Values from experiment

- PtAs2 (sperrylite, 298 K): density (experimental) 10.778 g/cm³
- FeSbSe (P21/c, arsenopyrite type, 298 K): density (experimental) 7.65 g/cm³
- Na2Ca2Al6Si9O30(H2O)8 (Fdd2, mesolite, X-ray density from unit cell): density (experimental) 2.3 g/cm³
- NH4ClO4 (I (cubic, high-temperature), 523 K): density (experimental) 1.73 g/cm³